Experimental results

composition & method & unit cell \\
\hline
AgGaGe5Se12 (orthorhombic) & experiment & a = 12.32 Å \\